Experimental results

Experiment gives Al2O3 (corundum, 99% Al2O3, 293 K) a thermal conductivity of 42 W/(m K).

Experiments find that NbC (ceramic, pressed and sintered, 400 K) has a thermal conductivity of 14 W/(m K).

Experiments find that KCl (sylvite) has a thermal conductivity of 6.5 W/(m K).

Experiment gives TiC (373 K) a thermal conductivity of 25 W/(m K).

Experiment gives MgO (300 K) a thermal conductivity of 55 W/(m K).

Experiments find that Cu3SbSe4 (300 K) has a thermal conductivity of 2.2 W/(m K).